{"formula": "ICl (129I, relative to ZnTe, for I, 77 K)", "source": "measured", "isomer shift [mm/s]": 1.73}